Laboratory data

composition	work function (measured) [eV]
Nb (approximate, 1050 to 2100 K)	4.2
LaB6	2.7
Ce	2.8
Ba (mean of literature values)	2.3
Ag ((111) face, fcc)	4.8
WSi2 (300 K)	4.7
Mo	4.3
Se (clean surface in vacuum)	5.9
Cu (solid)	4.4
Mo	4.7
K	2.4
BeO (effective thermionic work function at T, 1400 K)	4.7
Ge (mean of literature values)	4.6
Zn (polycrystal, flagged as not well substantiated)	4.3
WN	5
Mo ((110) face, bcc)	5
C (graphene, epitaxial graphene on SiC, before surface doping)	4
Cs2O (n-type, approximate)	0.6
TiN (approximate value)	4.5
W	4.4
W ((223) face)	4.7
Nd (dhcp)	3.2
Sn2S3 (300 K)	4
La2O3 (effective work function at T, 1900 K)	3.2
AlN (film, air-exposed epitaxial film, unchanged after sputter and anneal)	4.5
V (bcc)	4.3
Cs (average over faces)	1.9
Mo (polycrystal, 1400 K)	4.1
Zn (polycrystal, preferred literature value)	4.3
Sc2O3 (film, coating on metal, extrapolated to 0 K from linear high-temperature fit)	3.7
Au	5.2
Sn (approximate, surface state affects value)	4.4